Reported measurements

Measurements on LiNbO3 (at 633 nm, r51 (r311), unclamped, about 10 kHz) yield a Pockels coefficient of 32.6 pm/V.